Laboratory data

CuLa3SnS7 (hexagonal) | lab-measured | unit cell a = 10.317 Å
GdScO3 (GdFeO3 type, Pbn21) | lab-measured | unit cell a = 5.487 Å, b = 5.756 Å, c = 7.925 Å